Measurements on Si (Fd-3m, diamond, 400 K) yield a linear thermal expansion coefficient of 3 10⁻⁶/K.

By experiment, one obtains for Ti3GeC2 (312 MAX phase, along c) a linear thermal expansion coefficient of 9.7 10⁻⁶/K.

By experiment, one obtains for Y2(WO4)3 (orthorhombic, along a, 293 to 1073 K) a linear thermal expansion coefficient of -10 10⁻⁶/K.

Measurements on MoC (300 to 1073 K) yield a linear thermal expansion coefficient of 6.2 10⁻⁶/K.